compound, source, heat capacity [J/(mol K)]
"Cd (P63/mmc, hcp (A3))", experimental, 26
Mo (273 K), experimental, 24
Fe1.111Te (299.46 K), experimental, 55
MgF2, experimental, 57
CdCO3 (298 K), experimental, 82
"Be (fiber, 298 K)", experimental, 17
Cs (300 K), experimental, 32
"Al (fcc, 273 to 373 K)", experimental, 25
UN, experimental, 47
Mn5Si3 (298.15 K), experimental, 195
"Al2O3 (R-3c, ceramic, corundum, sintered, 293 K)", experimental, 76
S (orthorhombic), experimental, 22
Ir (298 K), experimental, 24
Ca3SiO5 (298.16 K), experimental, 172
"Yb (Fm-3m, fcc, 293 K)", experimental, 25
"Ca(OH)2 (constant value given for range, 276 to 373 K)", experimental, 90
Sn, experimental, 28
Cu (polycrystal), experimental, 24
"Bi (listed as c_v, 293 K)", experimental, 26
InSb, experimental, 49
"GaAs (F-43m, zincblende, 300 K)", experimental, 49
Rh, experimental, 25
"As (α-As, 298 K)", experimental, 25
"Co (mean value, about room temperature to 100 C)", experimental, 26
Na2SO4, experimental, 137
Sm2Zr2O7 (298 K), experimental, 224
CaCO3 (calcite), experimental, 85
CaF2 (298 K), experimental, 67
"Y3Al5O12 (Nd-doped, 1.4e20 cm-3, 300 K)", experimental, 350
"PbCO3 (Pnma, cerussite, 298 K)", experimental, 87
"Tl (mean over range, 293 to 373 K)", experimental, 28